Ru (polycrystal, 823 K) by measurement -> linear thermal expansion coefficient 8.8 10⁻⁶/K
Al6Si2O13 (ceramic, mullite, porosity below 5%, 296 K) by measurement -> linear thermal expansion coefficient 5.3 10⁻⁶/K
Nb by measurement -> linear thermal expansion coefficient 8.4 10⁻⁶/K
CaGeO3 (perovskite, along c, 520 to 673 K) by measurement -> linear thermal expansion coefficient 10.5 10⁻⁶/K